Measurements on Cu (Fm-3m, fcc) yield a Young's modulus of 122.6 GPa.
Measurements on ZnSe (F-43m, zincblende) yield a Young's modulus of 67 GPa.
By experiment, one obtains for B a Young's modulus of 400 GPa.
By experiment, one obtains for ZnS (polycrystal, CVD, standard grade) a Young's modulus of 75 GPa.
Measurements on Ti (polycrystal, commercially pure, grades 1 and 4) yield a Young's modulus of 110 GPa.
By experiment, one obtains for C (polycrystal, graphite, pyrolytic graphite, as deposited below 2500 C, along c) a Young's modulus of 3.4 GPa.
By experiment, one obtains for Al2O3 (ceramic, 99.5% alumina) a Young's modulus of 366 GPa.
By experiment, one obtains for Zr (α, hcp) a Young's modulus of 95.5 GPa.
Measurements on W (298 K) yield a Young's modulus of 414 GPa.
By experiment, one obtains for Al2O3 (sapphire) a Young's modulus of 441 GPa.
By experiment, one obtains for Si3N4 (whisker, along whisker axis) a Young's modulus of 385 GPa.
Measurements on SiC (ceramic, sintered) yield a Young's modulus of 431 GPa.
By experiment, one obtains for C (film, diamond, nanocrystalline film, nucleation density above 1e12 cm-2) a Young's modulus of 1120 GPa.
Measurements on B4C (ceramic, sintered) yield a Young's modulus of 440 GPa.
By experiment, one obtains for Lu2O3 a Young's modulus of 204 GPa.
Measurements on Ti (film, 0.5 um thick film, 296 K) yield a Young's modulus of 96 GPa.